Experiment gives V2(VO)(P2O7)2 a unit cell of a = 17.459 Å, b = 12.185 Å, c = 5.243 Å.